Measured properties

Researchers measured KCl (at 589 nm) and found that its refractive index is 1.4904.

Researchers measured Ag3Br2I (Fm-3m, at 546 nm, rock-salt) and found that its refractive index is 2.32.

When Sc2O3 is measured, the refractive index is 1.91.

Researchers measured Si (at 633 nm) and found that its refractive index is 3.882.

When NaLi2PO4 (Pnma, at 589 nm, nalipoite, least principal value) is measured, the refractive index is 1.533.

Researchers measured CoSO4(H2O) (at 589 nm, least principal value) and found that its refractive index is 1.6.

Researchers measured ZrO2 (film, metastable cubic, deposited at 300 C substrate temperature) and found that its refractive index is 1.94.

Researchers measured Na2LiFeSi6O15 (Cmce, at 589 nm, emeleusite, greatest principal value) and found that its refractive index is 1.597.